Laboratory data

According to lab measurements, C (Fd-3m, diamond, 298 K) has a standard entropy of 2.34 J/(mol K).
In the laboratory, PbO (298 K) shows a standard entropy of 69.5 J/(mol K).